Measured properties

## Fe2TiO5 (powder, heat-treated at 1200 °C for 2 h, UV-Vis absorption cut-off)
Measured results
optical gap: 1.73 eV